Laboratory data

[experimental] Ba (sublimation enthalpy to monatomic gas at 298 K, 298 K): cohesive energy = 180 kJ/mol
[experimental] Ga (enthalpy of atomisation at 298 K, 298 K): cohesive energy = 273 kJ/mol
[experimental] Li (sublimation enthalpy to gas): cohesive energy = 159 kJ/mol
[experimental] Cs (atomisation enthalpy at 298 K, 298 K): cohesive energy = 76.065 kJ/mol
[experimental] Rb (Im-3m, bcc): cohesive energy = 80.9 kJ/mol
[experimental] Se (atomisation enthalpy at 298 K, 298 K): cohesive energy = 227.1 kJ/mol
[experimental] Bi (atomization enthalpy at 298 K, 298 K): cohesive energy = 209.2 kJ/mol
[experimental] Zr (heat of sublimation): cohesive energy = 608.4 kJ/mol
[experimental] K (enthalpy of atomization): cohesive energy = 90 kJ/mol
[experimental] Ti (atomization enthalpy at 25 C, 298 K): cohesive energy = 473 kJ/mol
[experimental] Cs (enthalpy of atomisation at 298 K, 298 K): cohesive energy = 77 kJ/mol
[experimental] Lu (atomisation enthalpy at 298 K, 298 K): cohesive energy = 427.6 kJ/mol